Values from experiment

compound, source, piezoelectric coefficient d33 [pC/N]
Bi0.5Na0.5TiO3 (rhombohedral perovskite), measured, 75